Values from experiment

formula & method & density [g/cm³] \\
\hline
CoSO4 (Pnma, H0_9 type) & experiment & 3.7 \\
KFeSi3O8 (microcline type) & experiment & 2.7 \\
HgTe (F-43m, zincblende) & experiment & 8.2 \\
TbSBr (P21/c, monoclinic) & experiment & 5.8 \\
CaAl2Si2O8 (P-1, anorthite, specific gravity of mineral) & experiment & 2.8 \\
ThB6 (cubic) & experiment & 7.1 \\
Ge0.25Se0.75 (amorphous) & experiment & 4.3 \\
KF (Fm-3m, NaCl type) & experiment & 2.5 \\